Reported measurements

Researchers measured Ti (shorter of two sets, 6 neighbours, for Ti-Ti) and found that its bond length is 2.9 Å.
Researchers measured Ni3S4 (Fd-3m, polydymite, tetrahedral site, for Ni-S) and found that its bond length is 2.211 Å.
Researchers measured LaOF (Fm-3m, α, O and F disordered on same site, for La-O) and found that its bond length is 2.492 Å.
Researchers measured Pt(NH3)2(NO3)2 (Pbca, cis, for Pt-N) and found that its bond length is 2 Å.
Researchers measured Y(OH)2Cl (Pnma, 2s orthorhombic Ln(OH)2Cl type, shortest Y-O distance, equatorial, for Y-O) and found that its bond length is 2.31 Å.
When KFe3(OH)6(CrO4)2 (average, for Cr-O) is measured, the bond length is 1.63 Å.
Researchers measured NiFe2O4 (Fd-3m, spinel, tetrahedral A site, mixed cation occupancy, for (Ni,Fe)-O) and found that its bond length is 1.892 Å.
When Mn2O3 (mean first-shell radius, corrected, for Mn-O) is measured, the bond length is 1.92 Å.
Researchers measured Na4Al3Si3O12Cl (sodalite, for Al-O) and found that its bond length is 1.728 Å.
When Cr2O3 (R-3c, corundum, longer of two Cr-O distances, for Cr-O) is measured, the bond length is 2.016 Å.
When Sr(N3)2 (Fddd, four nearest of eight neighbours, for Sr-N) is measured, the bond length is 2.63 Å.
Researchers measured Ga (normal form, single nearest neighbour, for Ga-Ga) and found that its bond length is 2.47 Å.